When CdTe (with Si, Si's edge is higher) is measured, the size of the valence band offset is 0.75 eV.